Measured properties

Ge (acceptor, ground-state ionization energy, for Ga) by measurement -> defect level above the valence band 11.3 meV
GaAs (double acceptor, 0/- level, from photoionisation onset below 10 K, for Ga antisite (Ga on As site)) by measurement -> defect level above the valence band 78 meV